composition & method & Curie temperature [K] \\
\hline
(Pr0.98Gd0.02)3Tl & experiment & 28 \\
Pr0.63Sr0.37MnO3 & experiment & 300 \\
SmMn2Ge2 (upper ferromagnetic phase; antiferromagnetic at intermediate temperatures) & experiment & 346 \\
Co0.2Zn0.8Fe2O4 (Fd-3m, spinel) & experiment & 298 \\
BaNi2Al0.8Fe15.2O27 (polycrystal, W-type) & experiment & 750 \\
La0.88Sr0.12MnO3 (approximate value) & experiment & 170 \\
La0.7Sr0.3MnO3 (cubic, approximate) & experiment & 360 \\
Pb2MnReO6 (Mn3+ Re5+ compound) & experiment & 103 \\
Sr2Fe0.97V0.03MoO6 (polycrystal, in 0.05 T; partial B-site antisite disorder) & experiment & 395 \\
FeCr2S4 (Fd-3m, spinel, approximate) & experiment & 180 \\
Fe0.697Hf0.303 & experiment & 625 \\
CdCr2S4 & experiment & 84.5 \\
YCo2Fe2B & experiment & 655 \\
Cu0.5Co0.5Cr2S4 (approximate) & experiment & 235 \\
Ni0.6Fe0.4 (bulk) & experiment & 870 \\
Dy (approximate, ferromagnetic to helical antiferromagnetic transition) & experiment & 90 \\
Fe14Y2B & experiment & 566 \\
CrSe2 (monolayer, CVD-grown on WSe2) & experiment & 65 \\
Pr0.5Sr0.5MnO3 (Imma, polycrystal, orthorhombic perovskite, in 500 Oe field) & experiment & 256 \\
Fe88B12 (amorphous) & experiment & 509 \\
Nd0.5Ba0.5CoO3 (disordered perovskite) & experiment & 130 \\
CrTe2 (film, few-layer, on bilayer graphene, highest value) & experiment & 300 \\
UCu3Mn2Al7 (polycrystal) & experiment & 320 \\
La0.55Pb0.45MnO3 & experiment & 350 \\